Experimental results

Al6Si2O13 (ceramic, mullite, 400 K) | measured | thermal conductivity 5.2 W/(m K)
Ni3Al (Pm-3m, L1_2, smoothed values, 800 K) | measured | thermal conductivity 37.27 W/(m K)
Al2O3 (ceramic, >99% Al2O3, unirradiated, 1073 K) | measured | thermal conductivity 10 W/(m K)
Cs (high purity, 10 K) | measured | thermal conductivity 68 W/(m K)
Fe (from smoothed fit to data, 1000 K) | measured | thermal conductivity 33.898 W/(m K)
Au (smoothed by polynomial fit in temperature, 298 K) | measured | thermal conductivity 317.42 W/(m K)
UN (Fm-3m, rock salt) | measured | thermal conductivity 12.5 W/(m K)
W (highest-purity specimen, 300 K) | measured | thermal conductivity 180 W/(m K)